Measured properties

Fe2O3 (hematite, magnetically ordered sextet, for Fe, 295 K) by measurement -> quadrupole splitting 0.197 mm/s